Ni(NO2)2(NH3)4 (to nitro ligand, for Ni-N) by measurement -> bond length 2.15 Å
K2Sr(Pt(CN)4)2(H2O)6 (P21/m, intra-chain Pt-Pt stacking distance, for Pt-Pt) by measurement -> bond length 3.33 Å
(NH4)2SnBr3Cl(H2O) (shortest bond at three-coordinate Sn(II), for Sn-Cl) by measurement -> bond length 2.56 Å
(NH4)2Cd2(SO4)3 (Cd(1) site, shorter of two Cd-O distances, for Cd-O, 298 K) by measurement -> bond length 2.239 Å